Measured properties

Al2Si2O5(OH)4 (kaolin) was studied experimentally, and its density equals 2.58 g/cm³.